Energy gap
- GeTa3: 0 eV
- Nd4(GeS4)3: 2.62 eV
- Tl2CdGeSe4: 1.71 eV
- GeO2 (rutile): 4.68 eV